formula, source, isomer shift [mm/s]
"FeS2 (relative to metallic iron, for Fe)", measured, 0.28
"MgFeSiO4 (Pnma, powder, olivine, Fe2+ at M2, against alpha-Fe at room temperature, annealed at 650 C, for Fe, 573 K)", measured, 0.99
"FeS2 (Pa-3, pyrite, relative to alpha-Fe; natural pyrite in sediment, for Fe, 298 K)", measured, 0.31
"TiFe(CN)6 (low-spin Fe(II) site, relative to iron metal at room temperature, for Fe, 77 K)", measured, -0.01
"TeCl2 (relative to 125I/Cu source, for Te, 80 K)", measured, 0.5
"Fe9(PO4)O8 (Fe(2) octahedral Fe(III), relative to α-iron, fit model I, for Fe, 292 K)", measured, 0.35
"Fe3O4 (magnetite, relative to alpha-Fe; sextet with 49 T field, for Fe, 297 K)", measured, 0.27
"Ti0.24Fe2.76O4 (Fd-3m, spinel, relative to iron metal; Fe2+-like, A and B sites, for Fe, 298 K)", measured, 0.73
"Fe2(PO4)O (Pnma, α, Fe(II) site, relative to α-iron, for Fe, 220.5 K)", measured, 1.148
"Fe2SiO4 (Pnma, fayalite (olivine), Fe2+ at M2 site, relative to room-temperature alpha-Fe; natural, 97 mol% fayalite, for Fe, 546 K)", measured, 0.943
"SmCo2Fe2B (6i site, relative to RhFe, for Fe, 298 K)", measured, -0.157
"Sn3O(OH)2SO4 (relative to alpha-Sn, for Sn)", measured, 0.57
"Ti0.907Fe0.093 (β, bcc, against α-Fe; second-order Doppler shift separated by Debye-model fit, for Fe)", measured, -0.154
"Fe3Sb2 (relative to sodium nitroprusside, for Fe, 300 K)", measured, 0.68
"Na2WO4 (against W metal at 10 K, 100.1 keV transition, for W, 10 K)", measured, -0.022
"FeSb2 (relative to alpha-Fe, for Fe, 300 K)", measured, 0.44
"YSr2Cu2.78Fe0.01(PO4)0.21O7 (Pmmm, polycrystal, vs metallic Fe at RT; species H, Fe with P near neighbour, for Fe, 298 K)", measured, -0.249
"Fe2O3 (R-3c, powder, hematite, relative to alpha-Fe; hematite in coal coke, sample M03, for Fe, 298 K)", measured, 0.369
"AuCl (relative to Au in Pt source, for Au, 4.2 K)", measured, -1.2
"K4Fe(CN)6(H2O)3 (relative to metallic iron, for Fe, 298 K)", measured, -0.04
"LaIr2 (against V(Os) source, for Ir)", measured, 0.78
"Fe0.802Al0.198 (disordered bcc, mean, relative to alpha-Fe, disordered alloy, for Fe)", measured, 0.08
"SbBr3 (relative to SnO2 (or CaSnO3) source, source also at 80 K, for Sb, 80 K)", measured, -13.9
"Fe0.875S (monoclinic pyrrhotite, relative to metallic iron; 251 kG site, 31% of Fe, for Fe, 298 K)", measured, 0.66
"Fe(Fe(CN)6) (hexacyanide Fe site, relative to Fe metal, for Fe, 77 K)", measured, -0.06
"Y2.9Ca0.2Fe4.9Sb0.1O12 (garnet, relative to BaSn(Sb)O3 at 100 K, for Sb, 100 K)", measured, -0.1
"FeNi (taenite, against metallic Fe, for Fe, 298 K)", measured, 0.02
"Y2Fe14B (4e site, vs 57Co in Pd source, for Fe, 298 K)", measured, -0.26
"InSbO4 (relative to SnO2 source, for Sb, 78 K)", measured, 0
"FeS (relative to Fe metal, for Fe)", measured, 0.91
"FePO4 (berlinite type, relative to alpha-Fe, for Fe, 298 K)", measured, 0.29
"FeOOH (α, relative to sodium nitroprusside (SNP), for Fe)", measured, 0.7